Values from experiment

Task: give the experimental result for Pb6(BO3)2(MoO4)O2.
Answer: unit cell a = 18.45 Å, b = 6.36 Å, c = 11.66 Å

Task: give the experimental result for Li0.5FeGa1.5O4 (spinel).
Answer: unit cell a = 8.27 Å

Q: What unit cell has been measured for MgFe2O4 (Fd-3m, partly inverse spinel, inversion parameter 0.45)?
A: a = 8.39 Å.

Q: What unit cell has been measured for Ba3Dy4O9?
A: a = 6.12 Å, c = 25.25 Å.

Q: What unit cell has been measured for NdNi4MgH4 (orthorhombic)?
A: a = 5.08 Å, b = 5.49 Å, c = 7.38 Å.

Q: What unit cell has been measured for Pd0.75Ag0.25 (Fm-3m, fcc)?
A: a = 3.93 Å.

Task: give the experimental result for CuAgSe (eucairite).
Answer: unit cell a = 4.11 Å, b = 20.35 Å, c = 6.31 Å

Q: What unit cell has been measured for H3NSO3 (78 K)?
A: a = 8.03 Å, b = 8.02 Å, c = 9.24 Å.

Task: give the experimental result for LiNi0.85Co0.15O2 (R-3m, powder, α-NaFeO2 type, small impurity peaks, Li/Ni site mixing).
Answer: unit cell a = 2.88 Å, c = 14.22 Å

Task: give the experimental result for Fe0.9962Cu0.0038 (Im-3m, α).
Answer: unit cell a = 2.87 Å

Q: What unit cell has been measured for ZnTeO3?
A: a = 7.36 Å, b = 6.38 Å, c = 12.32 Å.

Q: What unit cell has been measured for VAl3 (I4/mmm, TiAl3 type, face-centred tetragonal cell)?
A: a = 5.34 Å, c = 8.32 Å.

Task: give the experimental result for PbTeO3 (P41, tetragonal).
Answer: unit cell a = 5.3 Å, c = 11.9 Å

Q: What unit cell has been measured for Ge?
A: a = 5.7 Å.

Task: give the experimental result for OsC (P-6m2, WC type).
Answer: unit cell a = 2.91 Å, c = 2.82 Å

Q: What unit cell has been measured for Co(NH3)6I2 (J1_1 type)?
A: a = 10.93 Å.